Experimental results

- Ce (P63/mmc, dhcp (β), 297 K): density (measured) 6.7 g/cm³
- Gd3Ga5O12 (ceramic, cubic, Cr, Ce-doped): density (measured) 7.1 g/cm³
- Ni (Fm-3m, fcc): density (measured) 8.9 g/cm³
- LaF3 (hexagonal, 298 K): density (measured) 5.9 g/cm³
- MnBr2: density (measured) 4.4 g/cm³
- Mn3Al2(SiO4)3 (spessartine garnet): density (measured) 4.2 g/cm³
- Ca10(PO4)6(OH)2 (ceramic, hydroxyapatite, dense): density (measured) 3.2 g/cm³
- Ge (Fd-3m, diamond cubic, 298 K): density (measured) 5.3 g/cm³
- NbN (cubic): density (measured) 8.4 g/cm³
- NbI5 (monoclinic, 298 K): density (measured) 5.3 g/cm³
- PbCO3 (cerussite, specific gravity): density (measured) 6.5 g/cm³
- PbSO4: density (measured) 6.3 g/cm³
- LiMoO2AsO4 (Pna21, directly measured density): density (measured) 4.3 g/cm³
- Na (initial density of shock-compression sample): density (measured) 0.97 g/cm³
- MoSi2 (given as specific gravity): density (measured) 6.3 g/cm³
- Ag6HgGeSe6 (γ-phase, orthorhombic, calculated from X-ray data): density (measured) 7.2 g/cm³